Values from experiment

## ZnO (P63mc, wurtzite)
Measured results
density: 5.658 g/cm³

## NaBa4Ge3S10Cl (hexagonal, from X-ray cell)
Measured results
density: 3.823 g/cm³

## BeCl2 (β (orthorhombic body-centred))
Measured results
density: 2.01 g/cm³

## S (printed as specific gravity)
Measured results
density: 2.08 g/cm³

## TaC0.91 (Fm-3m, NaCl type)
Measured results
density: 14.4 g/cm³

## Eu (293 K)
Measured results
density: 5.1 g/cm³

## RhSb2
Measured results
density: 9 g/cm³

## HgS (black cubic)
Measured results
density: 7.7 g/cm³

## CoCO3 (spherocobaltite)
Measured results
density: 4.1 g/cm³

## Cr0.68Se (P3m1, T' (trigonal, P3m1))
Measured results
density: 6 g/cm³

## Sm2Fe17N2 (R-3m, Th2Zn17 type)
Measured results
density: 7.69 g/cm³

## CaCO3 (R-3c, calcite, 498 K)
Measured results
density: 2.701 g/cm³

## FeCO3 (siderite, printed as specific gravity of mineral)
Measured results
density: 3.9 g/cm³

## CaWO4 (scheelite)
Measured results
density: 6.12 g/cm³

## SiC (ceramic, hot-pressed armor grade SiC-N, mixed 6H, 15R, 3C polytypes)
Measured results
density: 3.22 g/cm³

## Na2SO4 (thenardite, 298 K)
Measured results
density: 2.663 g/cm³

## Nb (bcc, 293 K)
Measured results
density: 8.66 g/cm³

## Ti(NH4PO4)2(H2O) (γ)
Measured results
density: 2.16 g/cm³

## Bi2MoO6 (γ, X-ray density)
Measured results
density: 8.25 g/cm³

## Pt (initial density of shock-wave sample)
Measured results
density: 21.4 g/cm³

## SiO2 (low quartz (trigonal), 298 K)
Measured results
density: 2.65 g/cm³

## Cr (298 K)
Measured results
density: 7.192 g/cm³

## Sr4OBr6 (hexagonal, directly measured density)
Measured results
density: 4.38 g/cm³

## Ag0.5Y3GeS7 (hexagonal, calculated from X-ray cell)
Measured results
density: 4.24 g/cm³

## Na2Ti2Si2O9 (ramsayite, natural mineral)
Measured results
density: 3.46 g/cm³

## CaI2(H2O)6 (298 K)
Measured results
density: 2.55 g/cm³

## U (Cmcm, α, 573 K)
Measured results
density: 18.82 g/cm³

## UO3 (β)
Measured results
density: 8.3 g/cm³

## Ca(IO3)2 (lautarite)
Measured results
density: 4.59 g/cm³

## K2Mg(CO3)2(H2O)4 (baylissite)
Measured results
density: 2.01 g/cm³

## AgFe2S3 (Pmmn, argentopyrite, calculated from measured cell)
Measured results
density: 4.27 g/cm³

## Ca5(SiO4)2(CO3) (spurrite)
Measured results
density: 3.014 g/cm³